Reported measurements

LiTaO3 (trigonal) | experimental | elastic constant C33 279.8 GPa
NH4H2PO4 (tetragonal (-42m)) | experimental | elastic constant C33 33.8 GPa